Reported measurements

Measurements on Cu0.726Zn0.274 (cold-worked) yield a resistivity of 6.13 μΩ cm.
Measurements on Al (film, approximate, thin film) yield a resistivity of 3 μΩ cm.
Measurements on Ag0.899Pd0.101 (formula converted from nominal weight percent) yield a resistivity of 5.3 μΩ cm.
Measurements on ZrB2 (P6/mmm, AlB2 type, 293 K) yield a resistivity of 9.2 μΩ cm.
Measurements on Cu0.854Zn0.146 (85 wt% Cu, 100 K) yield a resistivity of 2.93 μΩ cm.
By experiment, one obtains for Ag0.7978Pd0.2022 (300 K) a resistivity of 10.17 μΩ cm.
By experiment, one obtains for Au0.153Pd0.847 (polycrystal, 293 K) a resistivity of 19.53 μΩ cm.
By experiment, one obtains for Li (373 K) a resistivity of 12.7 μΩ cm.
Measurements on Au (bulk) yield a resistivity of 2.36 μΩ cm.
By experiment, one obtains for Cu0.756Au0.244 (alloy, composition converted from wt%, 100 K) a resistivity of 9.88 μΩ cm.
Measurements on Hg (solid, in the basal plane, 85.65 K) yield a resistivity of 7.37 μΩ cm.
By experiment, one obtains for Cu0.878Au0.122 (70 wt% Cu, 400 K) a resistivity of 7.99 μΩ cm.
By experiment, one obtains for Ag (polycrystal, 900 K) a resistivity of 5.64 μΩ cm.
Measurements on Fe0.38Cr0.62 (solid solution, maximum of alloy series, near 60 wt% Cr) yield a resistivity of 53 μΩ cm.
Measurements on Fe0.5Mn0.5 (film, antiferromagnetic thin film, about 80 A thick, 298 K) yield a resistivity of 130 μΩ cm.
Measurements on Ta (film, β, sputtered film, approximate) yield a resistivity of 180 μΩ cm.
Measurements on TiSi2 (orthorhombic) yield a resistivity of 15 μΩ cm.
By experiment, one obtains for CuAl (η2, body-centred orthorhombic, 293 K) a resistivity of 9 μΩ cm.
Measurements on Cr (bcc, 293 K) yield a resistivity of 14 μΩ cm.
By experiment, one obtains for La0.5Sr0.5RuO3 (perovskite, 300 K) a resistivity of 5600 μΩ cm.
By experiment, one obtains for Sb (293 K) a resistivity of 43.47 μΩ cm.
Measurements on Cu (200 K) yield a resistivity of 1.044 μΩ cm.
Measurements on Gd (along c, 298 K) yield a resistivity of 122 μΩ cm.
By experiment, one obtains for Cu0.669Mn0.331 (alloy, 30 wt% Mn, 273 K) a resistivity of 100 μΩ cm.